## Na2O (α, 298 K)
Experimental results
formation enthalpy: -415 kJ/mol

## FeS (α, 298 K)
Experimental results
formation enthalpy: -95 kJ/mol

## MnSe2 (recalculated from 630-760 K with estimated heat capacity, 298.15 K)
Experimental results
formation enthalpy: -180 kJ/mol

## CaCl2(NH3)2
Experimental results
formation enthalpy: -1020 kJ/mol

## Ag2O3
Experimental results
formation enthalpy: 34 kJ/mol

## FeF3
Experimental results
formation enthalpy: -1040 kJ/mol

## PbS (Fm-3m, galena, 298 K)
Experimental results
formation enthalpy: -100 kJ/mol

## KNO3 (298 K)
Experimental results
formation enthalpy: -492 kJ/mol

## ZrN (fcc, 298 K)
Experimental results
formation enthalpy: -344 kJ/mol

## (NH4)2PtCl6 (298 K)
Experimental results
formation enthalpy: -992 kJ/mol

## Ni(NO3)2
Experimental results
formation enthalpy: -428 kJ/mol

## HgSe (α, third-law evaluation, uncertainty 20, 298.15 K)
Experimental results
formation enthalpy: -57 kJ/mol

## Sm2O3 (B, 298 K)
Experimental results
formation enthalpy: -1830 kJ/mol

## Na0.14UO3 (α, 298.15 K)
Experimental results
formation enthalpy: -1270 kJ/mol

## HgS (red, 298 K)
Experimental results
formation enthalpy: -59 kJ/mol

## VAl3 (298 K)
Experimental results
formation enthalpy: -109 kJ/mol